ZrSiO4 (zircon, adiabatic, 298 K) | lab-measured | bulk modulus 224 GPa
K (4 K) | lab-measured | bulk modulus 3.7 GPa
Mg (hexagonal, derived from measured stiffnesses, Voigt and Reuss averages equal, 240 K) | lab-measured | bulk modulus 36 GPa
LiF (Fm-3m, rocksalt, 293 K) | lab-measured | bulk modulus 67 GPa
Pb (298 K) | lab-measured | bulk modulus 46 GPa
Fe81.6Ga18.4 (polycrystal) | lab-measured | bulk modulus 125 GPa
NaI (Fm-3m, rock salt, isothermal, converted from adiabatic, 298 K) | lab-measured | bulk modulus 15 GPa
KF (Fm-3m, rock-salt) | lab-measured | bulk modulus 36 GPa